compound & method & band gap [eV] \\
\hline
MnO (Fm-3m, manganosite) & experiment & 3.6 \\
CaTiO3 (powder) & experiment & 3.5 \\